{"formula": "CrSBr (exfoliated bilayer flake)", "source": "experimental", "magnetic order": "antiferromagnetic"}
{"formula": "NaCrSe2", "source": "experimental", "magnetic order": "antiferromagnetic"}
{"formula": "Fe2O3 (hematite (α), bulk)", "source": "experimental", "magnetic order": "antiferromagnetic"}
{"formula": "ErBa2Cu3O6.53 (YBa2Cu3O7 type, Er moments)", "source": "experimental", "magnetic order": "antiferromagnetic"}
{"formula": "Sc3In (weak ferromagnet)", "source": "experimental", "magnetic order": "ferromagnetic"}
{"formula": "PbFe12O19 (hexaferrite)", "source": "experimental", "magnetic order": "ferrimagnetic"}
{"formula": "Er0.5Dy0.5 (basal plane helix)", "source": "experimental", "magnetic order": "antiferromagnetic"}
{"formula": "FeSe (P63/mmc, NiAs type)", "source": "experimental", "magnetic order": "antiferromagnetic"}
{"formula": "TbNiC2 (non-collinear)", "source": "experimental", "magnetic order": "antiferromagnetic"}
{"formula": "UCuSn (P63/mmc, CaIn2 type)", "source": "experimental", "magnetic order": "antiferromagnetic"}
{"formula": "EuAl2", "source": "experimental", "magnetic order": "antiferromagnetic"}
{"formula": "Fe0.5Mn0.5 (γ (fcc))", "source": "experimental", "magnetic order": "antiferromagnetic"}
{"formula": "CuBrLaNb2O7 (collinear, modulation vector (1/2 0 1/2))", "source": "experimental", "magnetic order": "antiferromagnetic"}
{"formula": "Co3O4", "source": "experimental", "magnetic order": "antiferromagnetic"}
{"formula": "La0.5Ca0.5MnO3 (CE-type, charge-ordered state)", "source": "experimental", "magnetic order": "antiferromagnetic"}
{"formula": "CoBr2(H2O)2", "source": "experimental", "magnetic order": "antiferromagnetic"}
{"formula": "LaCoO3 (film, perovskite, pseudocubic, epitaxial film, tensile-strained on SrTiO3/Si(100))", "source": "experimental", "magnetic order": "ferromagnetic"}
{"formula": "Ni2MnGa0.6Fe0.4 (martensite)", "source": "experimental", "magnetic order": "ferromagnetic"}
{"formula": "CePd2In", "source": "experimental", "magnetic order": "antiferromagnetic"}
{"formula": "Co70Mn6B24 (amorphous)", "source": "experimental", "magnetic order": "ferromagnetic"}
{"formula": "NiMn (fct)", "source": "experimental", "magnetic order": "antiferromagnetic"}
{"formula": "La0.667Ca0.333MnO3 (film)", "source": "experimental", "magnetic order": "ferromagnetic"}
{"formula": "MnS (NaCl type)", "source": "experimental", "magnetic order": "antiferromagnetic"}
{"formula": "DyVO3 (orthorhombic)", "source": "experimental", "magnetic order": "antiferromagnetic"}
{"formula": "BaIrO3 (C2/m, 9R, weak ferromagnetism)", "source": "experimental", "magnetic order": "ferromagnetic"}
{"formula": "Ce2Ni3Ge5 (Ibam, U2Co3Si5 type)", "source": "experimental", "magnetic order": "antiferromagnetic"}
{"formula": "CrSiTe3 (2D thin layers)", "source": "experimental", "magnetic order": "ferromagnetic"}
{"formula": "GdRu4B4 (body-centered tetragonal)", "source": "experimental", "magnetic order": "ferromagnetic"}
{"formula": "CaMn2O4 (Pbcm, marokite)", "source": "experimental", "magnetic order": "antiferromagnetic"}
{"formula": "FeNi3 (ordered structure)", "source": "experimental", "magnetic order": "ferromagnetic"}
{"formula": "EuTe (Fm-3m, NaCl type, AF-II)", "source": "experimental", "magnetic order": "antiferromagnetic"}
{"formula": "MnNiSi0.3Ge0.7 (powder, orthorhombic Co2P type)", "source": "experimental", "magnetic order": "ferromagnetic"}